BaSO4 (barite, at radio frequencies, along a) | lab-measured | static permittivity 7.1
NaI (low temperature) | lab-measured | static permittivity 6.6